Experimental results

Task: give the experimental result for TiO2 (film, evaporated thin film).
Answer: static permittivity 100

Task: give the experimental result for PbIn0.135Mg0.1367Nb0.4083Ti0.32O3 (rhombohedral, poled along [011], multidomain mm2, along [011], 298 K).
Answer: static permittivity 5100

Q: What static permittivity has been measured for S (n squared at 75 GHz)?
A: 4.

Q: What static permittivity has been measured for LiTaO3?
A: 53.5.

Task: give the experimental result for CaF2 (fluorite).
Answer: static permittivity 6.92

Q: What static permittivity has been measured for ZnTe (zincblende)?
A: 9.7.

Q: What static permittivity has been measured for Na0.45Bi0.475K0.025Ba0.05TiO3 (ceramic, at 1 kHz)?
A: 1519.

Q: What static permittivity has been measured for Al2O3 (ceramic, 99.5% pure, at 1 kHz, 298 K)?
A: 9.8.

Task: give the experimental result for InP (F-43m, zincblende, from oscillator fit).
Answer: static permittivity 12.61

Q: What static permittivity has been measured for GdTiTaO6 (ceramic, microwave frequency)?
A: 39.9.

Q: What static permittivity has been measured for Al2O3 (ceramic, typical alumina ceramic, specific gravity 3.7)?
A: 10.

Q: What static permittivity has been measured for SiO2 (amorphous, film)?
A: 4.

Q: What static permittivity has been measured for Fe3(PO4)2(H2O)8 (vivianite, above 1 MHz)?
A: 6.07.

Q: What static permittivity has been measured for ErTiTaO6 (ceramic, at microwave frequency)?
A: 20.6.

Q: What static permittivity has been measured for Sr3MgNb2O9 (ceramic, perovskite, 2 mol% Mn added, at 10.3 GHz)?
A: 33.

Task: give the experimental result for BaSO4 (along c).
Answer: static permittivity 7.63

Q: What static permittivity has been measured for Ca0.6Li0.05Nd0.15La0.1TiO3 (ceramic, at microwave (GHz) frequency)?
A: 117.

Task: give the experimental result for In2Se3 (in the basal plane).
Answer: static permittivity 16.68

Task: give the experimental result for Ba4(Nd0.7Bi0.3)9.333Ti18O54 (ceramic, microwave frequency).
Answer: static permittivity 103.3

Task: give the experimental result for Ag3AsS3 (proustite, clamped, constant strain, along c).
Answer: static permittivity 20.2

Q: What static permittivity has been measured for Pb0.5Ca0.5Zr0.95Ti0.05O3 (ceramic, at microwave frequency)?
A: 72.

Q: What static permittivity has been measured for CuSO4(H2O)5 (chalcanthite)?
A: 7.8.

Q: What static permittivity has been measured for Pb0.905La0.095Zr0.65Ti0.35O3 (ceramic)?
A: 5500.

Task: give the experimental result for Al2O3 (ceramic, sintered at 1550 C).
Answer: static permittivity 10.05